Values from experiment

composition & method & cohesive energy [kJ/mol] \\
\hline
S (standard enthalpy of atomisation) & experiment & 276.98 \\
Li (standard enthalpy of atomisation) & experiment & 159.3 \\
Be (sublimation enthalpy at 298 K, 298 K) & experiment & 320 \\
Sr (enthalpy of atomization at 298 K, from standard state, 298 K) & experiment & 163.6 \\
LiOH (atomisation enthalpy at 298 K, 298.15 K) & experiment & 1111.1 \\
Ta (atomisation enthalpy at 298.15 K, 298.15 K) & experiment & 782 \\
Mo (standard enthalpy of atomization) & experiment & 658.1 \\
Fe (enthalpy of atomisation) & experiment & 406 \\